Band gap
- K2Hg3Ge2S8: 2.7 eV
- mercury(II) oxide (HgO): 2.2 eV